compound & method & hole mass [m_e] \\
\hline
Ge (averaged effective mass from free-carrier dispersion, error 0.13) & experiment & 0.3 \\
CuCl & experiment & 2 \\
ZnO (hexagonal (C6v), A band, in the basal plane) & experiment & 0.45 \\
GaAs (cubic, split-off) & experiment & 0.15 \\
CdS (averaged hole mass) & experiment & 0.8 \\
ZnSe (from low-temperature measurements) & experiment & 0.57 \\
Ge (heavy holes, 300 K) & experiment & 0.284 \\
Ge (from low-temperature measurements, light holes) & experiment & 0.045 \\
InSe (in the basal plane) & experiment & 0.5 \\
As2Te3 (P21/c, monoclinic, density-of-states) & experiment & 0.5 \\
GaSe (along c) & experiment & 0.2 \\
GaAs (298 K) & experiment & 0.5 \\
Mg2Sn (Fm-3m) & experiment & 1.28 \\
Si (Fd-3m, diamond, heavy holes, 300 K) & experiment & 0.537 \\
Si (Fd-3m, diamond, effective average) & experiment & 0.59 \\
Bi2Te3 (rhombohedral) & experiment & 0.51 \\
InP (F-43m, zincblende) & experiment & 0.6 \\
Si (Fd-3m, diamond, averaged, light holes) & experiment & 0.15 \\
PbSe (from low-temperature measurements, transverse) & experiment & 0.034 \\
Ge (split-off, 300 K) & experiment & 0.084 \\
PbTe (rock salt) & experiment & 0.05 \\
CdSe (hexagonal (C6v), A band, along c) & experiment & 1.1 \\
CdTe (heavy holes, 298 K) & experiment & 0.72 \\
CdTe (magnetic field along <100>, mass in plane normal to field, heavy holes) & experiment & 0.72 \\